Li0.03Mn0.97Se (Fm-3m, NaCl type) | lab-measured | Curie-Weiss temperature -250 K